Al2O3 (ceramic) was studied experimentally, and its shear modulus equals 149 GPa.
As measured, BeO (ceramic, sample density 2.84 g/cm3, not fully dense) is found to have a shear modulus of 145 GPa.
Al6Si2O13 (ceramic, mullite, void-free value, corrected for porosity) was studied experimentally, and its shear modulus equals 89.5 GPa.
MgSiO3 (perovskite, isotropic aggregate from adiabatic single-crystal moduli, 298 K) was studied experimentally, and its shear modulus equals 184.2 GPa.
MgO (derived from single-crystal elastic compliances, along [111], 298 K) was studied experimentally, and its shear modulus equals 113.8 GPa.
As measured, Fe is found to have a shear modulus of 84 GPa.
As measured, Ba2DyAlO5 (ceramic) is found to have a shear modulus of 44.8 GPa.
As measured, Cu (polycrystal, approximate value) is found to have a shear modulus of 48 GPa.
As measured, FeCr2O4 (chromite, spinel, 298 K) is found to have a shear modulus of 104.9 GPa.
ReO3 (cubic, Hill average from single-crystal elastic constants, 293 K) was studied experimentally, and its shear modulus equals 125.76 GPa.
As measured, Al (along [111]) is found to have a shear modulus of 25 GPa.
W (polycrystal, hard-drawn, approximate, 298 K) was studied experimentally, and its shear modulus equals 150 GPa.